Measured properties

- ZnSe: zone-centre TO phonon (experimental) 6.1 THz
- C (Fd-3m, diamond, TO and LO degenerate at zone centre, 300 K): zone-centre TO phonon (experimental) 40 THz